CaCO3 (calcite, mean value for mineral) | measured | density 2.71 g/cm³